Measured properties

Pb(Mg0.3333Nb0.6667)0.67Ti0.33O3 (Hill average from multidomain crystal constants, tentative data) was studied experimentally, and its bulk modulus equals 108 GPa.
As measured, Ru (300 K) is found to have a bulk modulus of 321 GPa.
KCoF3 (Pm-3m, cubic perovskite, adiabatic, from single-crystal elastic constants, 298 K) was studied experimentally, and its bulk modulus equals 77 GPa.
Np (Pnma, α, 298 K) was studied experimentally, and its bulk modulus equals 118 GPa.
InSb was studied experimentally, and its bulk modulus equals 47 GPa.
As measured, CoFe2O4 (Fd-3m, inverse spinel, reciprocal of compressibility, 298 K) is found to have a bulk modulus of 179 GPa.
Ni was studied experimentally, and its bulk modulus equals 186 GPa.
V (from single-crystal elastic constants, 150 K) was studied experimentally, and its bulk modulus equals 156 GPa.